Measured properties

composition, source, electronic permittivity
"Sb2S3 (along c, 90 K)", measured, 9.5
"CaWO4 (I41/a, scheelite, in the basal plane)", measured, 3.65
CsCl (square of refractive index), measured, 2.62
KCl, measured, 2.16
CuBr, measured, 4.4
In0.53Ga0.47As, measured, 11.38
"C76 (fullerene solid, zero-energy limit from electron energy loss)", measured, 4.4
"AlSb (F-43m, zincblende, from refractive index)", measured, 10.24
MgO (table mostly at 300 K), measured, 2.95
"CdSe (P63mc, wurtzite)", measured, 5.8
GaP (87 K), measured, 8.8599
CdCr2Se4 (300 K), measured, 9
"CaF2 (Fm-3m, fluorite, 80 K)", measured, 2.047
CdTe, measured, 7.2
ZrSiO4, measured, 3.8
KI (290 K), measured, 2.63
AlSb (cubic), measured, 10.2
"InAs (F-43m, zincblende)", measured, 11.6
"GeSe (along b, 298 K)", measured, 21.9
"CdTe (F-43m, sphalerite)", measured, 7.6
KCl (table mostly at 300 K), measured, 2.1
NaF, measured, 1.74
MgO, measured, 3
"CuCl (γ, 298 K)", measured, 3.61